composition, source, bond length [Å]
"MgAl3BSiO9 (Pnma, grandidierite, mean over MgO5 polyhedron, 2.7% Fe on Mg site, for Mg-O, 298 K)", experimental, 2.0311
"NaNH4SeO4(H2O)2 (II, Se(I)-O3, for Se-O, 148 K)", experimental, 1.656
"HgSb4S8 (livingstonite, shortest bond at Sb(III) site, for Sb-S)", experimental, 2.47
"Ca2P2O7 (P41, β, mean over first seven-coordinated metal site, metastable phase, for Ca-O, 298 K)", experimental, 2.43